Reported measurements

Experiment gives Re (hcp, in the basal plane, 300 K) a resistivity of 21 μΩ cm.
Experiment gives W (293 K) a resistivity of 5.5 μΩ cm.
Experiments find that Re (hcp) has a resistivity of 19 μΩ cm.
Experiments find that Cu (conductivity, soft (annealed), 293 K) has a resistivity of 1.8 μΩ cm.